Values from experiment

[experimental] BaS (for Ba-S): bond length = 3.2 Å
[experimental] CuO (tenorite, mean over the four bonds of the site, for Cu-O): bond length = 2 Å
[experimental] Nb3Cl5O2 (Pnnm, Nb2-O apical, to neighbouring unit, for Nb-O, 295 K): bond length = 2.1 Å
[experimental] Cs2UNb6Cl15O3 (mean, inner O ligand, for Nb-O): bond length = 2 Å
[experimental] Na2Nb4O11 (C2/c, shortest, Na-O(2), for Na-O): bond length = 2.5 Å
[experimental] Ge (α, for Ge-Ge): bond length = 2.5 Å
[experimental] BaPt(CN)4Br2(H2O)4.5 (P4/mnc, for C-N): bond length = 1.1 Å
[experimental] Ga2O3 (C2/m, β (monoclinic), average, octahedral Ga site, for Ga-O): bond length = 2 Å
[experimental] BiVO4 (I41/a, tetragonal scheelite type, shorter of two Bi-O lengths, for Bi-O): bond length = 2.4 Å
[experimental] Mg2Si2O6 (P21/c, primitive clinopyroxene (clinoenstatite), mean of 6, M1 site, for Mg-O): bond length = 2.1 Å
[experimental] CoI2 (CdX2 type (layered), for Co-I): bond length = 2.8 Å
[experimental] Bi (R-3m, α, for Bi-Bi, 298 K): bond length = 3.1 Å
[experimental] K2BaNi(NO2)6 (for Ni-N): bond length = 2.1 Å
[experimental] CuSO4(H2O)5 (P-1, S1-O1 bond in sulfate ion, for S-O): bond length = 1.5 Å
[experimental] Ag3AsS3 (R3c, for As-S): bond length = 2.2 Å
[experimental] NbC (Fm-3m, NaCl type (B1), for Nb-C): bond length = 2.2 Å